Experimental results

## O2 (solid, triple point)
Lab-measured results
melting point: 54.33 K

## HCl (cubic)
Lab-measured results
melting point: 159 K

## S (Fddd, α (orthorhombic S8))
Lab-measured results
melting point: 386 K

## UO2 (approximate value)
Lab-measured results
melting point: 3150 K

## CdGeAs2 (I-42d, chalcopyrite)
Lab-measured results
melting point: 943 K

## PbSe (Fm-3m, galenite)
Lab-measured results
melting point: 1361 K

## Nd (Im-3m, β, bcc)
Lab-measured results
melting point: 1283 K

## Ti2O3 (trigonal)
Lab-measured results
melting point: 2103 K

## TiC (Fm-3m, NaCl type)
Lab-measured results
melting point: 3410 K

## B
Lab-measured results
melting point: 2313 K

## Cu2SiS3
Lab-measured results
melting point: 1150 K